compound & method & size of the valence band offset [eV] \\
\hline
ZrO2 (with Si) & experiment & 3.2 \\
HfO2 (film, with Si, Si's edge is higher) & experiment & 3.1 \\
SrTiO3 (with SrZrO3, SrTiO3's edge is higher) & experiment & 0.5 \\
Al2O3 (film, MBD and ECR plasma oxidation Al2O3, with Al0.3Ga0.7N) & experiment & 0.8 \\